## CsBr (323 K)
Experimental results
thermal conductivity: 0.81 W/(m K)

## HfB2
Experimental results
thermal conductivity: 104 W/(m K)

## Y (in the basal plane, 80 K)
Experimental results
thermal conductivity: 13.3 W/(m K)

## Re (300 K)
Experimental results
thermal conductivity: 47.9 W/(m K)

## Fe (Armco iron, 773 K)
Experimental results
thermal conductivity: 41.8 W/(m K)

## CdS (hexagonal, 500 K)
Experimental results
thermal conductivity: 13 W/(m K)

## TiC0.99 (ceramic, 2.9% porosity, 2200 K)
Experimental results
thermal conductivity: 46.9 W/(m K)

## Bi4(SiO4)3 (ceramic, sintered tape)
Experimental results
thermal conductivity: 2.82 W/(m K)

## Mo (1473 K)
Experimental results
thermal conductivity: 91.7 W/(m K)

## PbS (galena, average of literature measurements, mostly 20-35 C, 298 K)
Experimental results
thermal conductivity: 2.5 W/(m K)

## Si (673 K)
Experimental results
thermal conductivity: 53.78 W/(m K)

## Al6Si2O13 (ceramic, 1273 K)
Experimental results
thermal conductivity: 4 W/(m K)

## TaB2 (hexagonal)
Experimental results
thermal conductivity: 16 W/(m K)

## Al2O3 (ceramic, commercial substrate ceramic)
Experimental results
thermal conductivity: 24 W/(m K)

## H2O (P63/mmc, ice Ih)
Experimental results
thermal conductivity: 2.51 W/(m K)

## Re (polycrystal, 1000 K)
Experimental results
thermal conductivity: 45 W/(m K)